When MgF2 (film, usable 120-5000 nm) is measured, the refractive index is 1.4.

Researchers measured Rb2Mg(SO4)2(H2O)6 (at 589 nm, monoclinic Tutton's salt, greatest principal value) and found that its refractive index is 1.5.

Researchers measured Pb5(AsO4)3Cl (at 589 nm, mimetite, single value for anisotropic crystal) and found that its refractive index is 2.1.

When CaZn2(PO4)2(H2O)2 (at 589 nm, scholzite) is measured, the refractive index is 1.6.

Researchers measured Rb2Ni(SO4)2(H2O)6 (at 589 nm, middle principal value, 298 K) and found that its refractive index is 1.5.

When KAuCl4(H2O)2 (at 589 nm, greatest principal value) is measured, the refractive index is 1.7.

Researchers measured KNbO3 (at 1060 nm, orthorhombic perovskite, along a) and found that its refractive index is 2.2.

When CaTiO3 (film, sputtered film, visible range) is measured, the refractive index is 1.9.

When As2S3 (at 630 nm) is measured, the refractive index is 2.6.

When Nb2O5 (film, red spectral range) is measured, the refractive index is 2.4.

Researchers measured Li2K4Si6O15 (at 589 nm, least principal value) and found that its refractive index is 1.5.

Researchers measured ZnSe (at 3000 nm, CVD material) and found that its refractive index is 2.4.

When KBF4 (at 589 nm, middle principal value) is measured, the refractive index is 1.3.

When BiFeO3 (film, at 600 nm, polycrystalline film, 298 K) is measured, the refractive index is 3.2.

When (NH4)2Ca(SO4)2(H2O) (at 589 nm, koktaite) is measured, the refractive index is 1.5.

When Na3AsS4(H2O)8 (at 589 nm, monoclinic, middle principal value) is measured, the refractive index is 1.7.

When SiO2 (at 718.9 nm, quartz, absolute index (relative to vacuum), along c, 1038 K) is measured, the refractive index is 1.5.

When BaF2 (at 10000 nm) is measured, the refractive index is 1.4.

When Ag3SbS3 (R3c, pyrargyrite, in the basal plane) is measured, the refractive index is 3.1.

Researchers measured GaN (P63mc, wurtzite, infrared) and found that its refractive index is 2.3.

When Ca10(Si2O7)2(SiO4)(OH)2Cl2 (C2/c, at 589 nm, rustumite, least principal value) is measured, the refractive index is 1.6.

When LiF (at 190 nm) is measured, the refractive index is 1.4.

When Al2O3 (sapphire, at 3 GHz, in the basal plane, 295 K) is measured, the refractive index is 3.1.

Researchers measured CaMg(CO3)2 (R-3, at 589 nm, dolomite, natural, analysed, nearly pure, in the basal plane) and found that its refractive index is 1.7.